formula, source, resistivity [μΩ cm]
"Be (99.99 wt% pure, in the basal plane, 273 K)", lab-measured, 2.7
"YBa2Cu3O7 (film, typical value, c-axis oriented films, in the basal plane, 100 K)", lab-measured, 100
Ag0.497Pd0.503 (composition converted from weight percent), lab-measured, 32
"Fe0.717Al0.283 (16 wt% Al, Alperm)", lab-measured, 140
Co (600 K), lab-measured, 20
W (printed as conductivity), lab-measured, 5.5
"Cu (conductivity, electrolytic, drawn and annealed in hydrogen, 478 K)", lab-measured, 2.9
"Pd (conductivity, 291 K)", lab-measured, 11
"MoSi2 (film, approximate; metal on polysilicon, sintered at 1100 C)", lab-measured, 90
Fe0.052Ni0.948 (300 K), lab-measured, 11
Cu3Sn (298 K), lab-measured, 8.9
Mo2C (hexagonal), lab-measured, 57
CeN, lab-measured, 20
"Pd0.827Cr0.173 (electrical conductivity, 373 K)", lab-measured, 90
"U3As4 (I-43d, Th3P4 type, along [100], 300 K)", lab-measured, 485
Fe (273 K), lab-measured, 8.8
Au (293 K), lab-measured, 2.4
Ni (bulk), lab-measured, 6.1
"Pt0.826Rh0.174 (10 wt% Rh, 1673 K)", lab-measured, 55
"Co (P63/mmc, hexagonal, bulk)", lab-measured, 5.6
Fe0.879Si0.121 (6.5 wt% Si), lab-measured, 82
"Li (residual resistivity subtracted, 150 K)", lab-measured, 3.7
"Ag (given as electrical conductivity, 298 K)", lab-measured, 1.5
"Au0.744Cu0.256 (nominal composition, converted from wt%)", lab-measured, 11
"Pt (conductivity, 291 K)", lab-measured, 11
"Al (ideally pure element, intrinsic part, 150 K)", lab-measured, 1.1
"Mo (Im-3m, bcc, 1000 K)", lab-measured, 24
VC (293 K), lab-measured, 65
"Pu (β, 473 K)", lab-measured, 108
"Pb (electrical conductivity, 373 K)", lab-measured, 27
"TiSi2 (Fddd, film, C54, 298 K)", lab-measured, 15
Mo (2000 K), lab-measured, 54